Experimental results

compound, source, Néel temperature [K]
FeO (NaCl type), lab-measured, 198
CeIrSi3 (BaNiSn3 type), lab-measured, 5
Cs4Ni3F10, lab-measured, 15
"Ce3PtIn11 (P4/mmm, upper of two successive antiferromagnetic transitions)", lab-measured, 2.2
"UO2 (Fm-3m, fluorite)", lab-measured, 31
"Tb (bulk, helical antiferromagnetic to paramagnetic)", lab-measured, 228
Er, lab-measured, 82
"PrMnSi2 (TbFeSi2 type, Pr sublattice ordering; Mn sublattice ferromagnetic above this)", lab-measured, 35
DyNi2B2C, lab-measured, 10
MnCl2(H2O)4, lab-measured, 1.6
Fe(OH)2, lab-measured, 34
"Mn (cubic, approximate)", lab-measured, 100
"Bi1.98Ho0.02Fe4O9 (Pbam, ceramic)", lab-measured, 253
DyNi2Si2, lab-measured, 7
Mn1.32Pt0.68, lab-measured, 485
Ni3B7O13I (cubic boracite), lab-measured, 120